Values from experiment

formula, source, Seebeck coefficient [μV/K]
"Bi3Se2Te (film, 3.6e+20 carriers per cm³, n-type, nanocrystalline PLD film, 298 K)", lab-measured, -68.8
"SnSe (polycrystal, 8e+15 carriers per cm³, p-type, arc-melted, textured; maximum value reached in 2-380 K sweep; carrier density at 300 K)", lab-measured, 668
Mn2B, lab-measured, 8.2
"Bi (in the basal plane, 373 K)", lab-measured, -59
"La2.39Ca0.599Te4 (polycrystal, 2.5e+21 carriers per cm³, 298 K)", lab-measured, -32.3
"Bi (approximate minimum, measured 49 deg from trigonal axis, RRR=190, 0.28 K)", lab-measured, -0.4
Sm (100 K), lab-measured, 0.7
Fe (80 K), lab-measured, 12